Laboratory data

## Si (total As, exceeds electrically active concentration; read from graph, for As, 1282 K)
Experimental results
solid solubility: 1.5e+21 per cm³